composition & method & effective paramagnetic moment [μB] \\
\hline
NpSb (NaCl type, approximate, for Np) & experiment & 2.3 \\
MnTiO3 (R-3, ilmenite, for Mn) & experiment & 5.9 \\